Measured properties

Ta (at 472 nm, bulk) | experimental | refractive index 2.5
SiO2 (amorphous, film, thermally grown on silicon) | experimental | refractive index 1.5
RbH2AsO4 (at 546 nm, tetragonal, in the basal plane, 298 K) | experimental | refractive index 1.6
CaTiSiO5 (at 589 nm, titanite, natural gem, varies considerably, greatest principal value) | experimental | refractive index 2
CaWO4 (at 590 nm) | experimental | refractive index 1.9
ThO2 (film, at 260 nm) | experimental | refractive index 2
GaP (at 650 nm, 300 K) | experimental | refractive index 3.3
GaP (near band gap, long-wavelength side, 300 K) | experimental | refractive index 3.3
TiO2 (at 1530 nm, in the basal plane) | experimental | refractive index 2.5
Fe2(SO4)3(H2O)7 (P21/c, at 589 nm, kornelite, middle principal value) | experimental | refractive index 1.6
Zn(OH)2 (at 589 nm, ashoverite, along c) | experimental | refractive index 1.6
AlAs (F-43m, zincblende, at photon energy near the band gap, 300 K) | experimental | refractive index 3.2
Na2SiO3(H2O)6 (at 589 nm, α, least principal value) | experimental | refractive index 1.5
TiO2 (anatase) | experimental | refractive index 2.5
Ca4Al2(OH)14(H2O)6 (at 589 nm, hydrocalumite, least principal value) | experimental | refractive index 1.5
BeO (at 589 nm, along c, 298 K) | experimental | refractive index 1.7